ZnS (P63mc, wurtzite, bulk, approximate) by measurement -> band gap 3.9 eV
Tl3TaS4 (I-43m) by measurement -> band gap 2.6 eV
As2O3 (senarmontite type) by measurement -> band gap 4.0 eV
AlN (film, direct, extrapolated from squared intensity, EELS) by measurement -> band gap 6.4 eV